H2O (ice, average over visible wavelengths) was studied experimentally, and its refractive index equals 1.31. Fe3(PO4)2(H2O)8 (at 589 nm, vivianite, fresh, unoxidised, least principal value) was studied experimentally, and its refractive index equals 1.5788. As measured, Al0.2Ga0.8As (at band gap photon energy) is found to have a refractive index of 3.64. K2Mg2(SO4)3 (P213, at 589 nm, langbeinite, natural, Solvayhall) was studied experimentally, and its refractive index equals 1.5329. As measured, Bi(BO2)3 (at 589 nm, middle principal value) is found to have a refractive index of 1.8111. As measured, LiI (Eu-activated, 298 K) is found to have a refractive index of 1.96. KGaGe3O8 (at 589 nm, feldspar, least principal value) was studied experimentally, and its refractive index equals 1.615. Al(OH)3 (powder, mean index, commercial hydrous alumina filler) was studied experimentally, and its refractive index equals 1.57. As measured, BaFe3(AsO4)2(OH)5 (at 589 nm, dussertite, in the basal plane) is found to have a refractive index of 1.87. SiO (at 488 nm) was studied experimentally, and its refractive index equals 2.04. As measured, Be (film, at 578 nm, evaporated film, possibly containing oxide or nitride) is found to have a refractive index of 2.64. As measured, Na2Mg2Si6O15 (at 589 nm, greatest principal value) is found to have a refractive index of 1.548. KIO4 (at 589 nm, tetragonal) was studied experimentally, and its refractive index equals 1.6205. As measured, ZnCO3 (at 589 nm, smithsonite, along c) is found to have a refractive index of 1.618. Ca5(PO4)3F (at 589 nm, apatite, along c, 298 K) was studied experimentally, and its refractive index equals 1.632. Fe(UO2)2(AsO4)2(H2O)12 (P42/n, at 589 nm, kahlerite, along c) was studied experimentally, and its refractive index equals 1.632.